Laboratory data

MnF2 (tetragonal) by measurement -> heat of fusion 23 kJ/mol
HCl (solid) by measurement -> heat of fusion 1.97 kJ/mol
Nd (bcc) by measurement -> heat of fusion 7.1 kJ/mol
Na3AlF6 by measurement -> heat of fusion 114.4 kJ/mol
KCl (Fm-3m, NaCl type) by measurement -> heat of fusion 26.6 kJ/mol
Pt by measurement -> heat of fusion 21.66 kJ/mol
Nb by measurement -> heat of fusion 29.3 kJ/mol
SnF2 by measurement -> heat of fusion 13.8 kJ/mol
CaMgSi2O6 by measurement -> heat of fusion 128.5 kJ/mol
AlBr3 by measurement -> heat of fusion 11.3 kJ/mol
Ho (Im-3m, bcc) by measurement -> heat of fusion 12.1 kJ/mol
AgCl (cubic) by measurement -> heat of fusion 12.89 kJ/mol
O2 (solid) by measurement -> heat of fusion 0.442 kJ/mol
RbCl by measurement -> heat of fusion 23.72 kJ/mol
Fe (Im-3m, δ, mean of three measurements) by measurement -> heat of fusion 14 kJ/mol
KBF4 by measurement -> heat of fusion 18 kJ/mol
Tl4SnSe4 by measurement -> heat of fusion 27.1 kJ/mol
Sb by measurement -> heat of fusion 20.08 kJ/mol
N2H4 (solid) by measurement -> heat of fusion 12.66 kJ/mol
K (Im-3m, bcc) by measurement -> heat of fusion 2.33 kJ/mol
Pb2SiO4 by measurement -> heat of fusion 51.04 kJ/mol
Mn5Si3 by measurement -> heat of fusion 173 kJ/mol
SiS2 (orthorhombic) by measurement -> heat of fusion 20.9 kJ/mol
Ag by measurement -> heat of fusion 11.3 kJ/mol
Ti by measurement -> heat of fusion 15.4 kJ/mol
Ag by measurement -> heat of fusion 11.25 kJ/mol
As2Te3 by measurement -> heat of fusion 42.67 kJ/mol
Pt by measurement -> heat of fusion 21.7 kJ/mol
K3PO4 by measurement -> heat of fusion 37.24 kJ/mol
PF5 by measurement -> heat of fusion 12.8 kJ/mol
NaH by measurement -> heat of fusion 26 kJ/mol
B2O3 (hexagonal) by measurement -> heat of fusion 24.1 kJ/mol